Reported measurements

formula	Néel temperature (experimental) [K]
TbCrO3 (orthorhombic perovskite)	158
CrAs (MnP type, first-order transition)	265
MnAu3 (ordered)	145
DyRh2Si2	55
NiS (P63/mmc, NiAs type, approximate, first-order transition, strongly dependent on sulfur content)	263
CaFe2As2 (coincides with tetragonal-orthorhombic transition)	170
Fe2SiO4 (Pnma, powder, fayalite, approximate)	65
Gd(OH)3	0.94
Mn2SiO4 (Pnma, tephroite (olivine))	47.4
CeOs2Al10 (Cmcm, YbFe2Al10 type, approximate)	28
MnRh2O4 (approximate value)	20
MnF2 (tetragonal, uniaxial antiferromagnet)	67
CeCo(In0.9Cd0.1)5 (approximate)	2.8
U(Co0.875Ni0.125)2Ge2 (I4/mmm, ThCr2Si2 type)	46
HoMn12 (I4/mmm, ThMn12 type, ordering of Mn moments)	90
ErP	3.1
GdSi1.8 (orthorhombic, bulk)	25
ErVO3 (perovskite)	110
Mn0.5Fe0.5Ge (P213, B20, helimagnetic ordering temperature)	185
GdFeO3 (ordering of Gd moments only, Fe sublattice orders far higher)	2.48
ErCu4Al8	6
TbCoO3	3.31
Fe2O3 (α, canted antiferromagnet)	958
Ho0.2Tb0.8	213